Laboratory data

compound, source, Young's modulus [GPa]
"Zn (P63/mmc, hcp, 298 K)", experimental, 92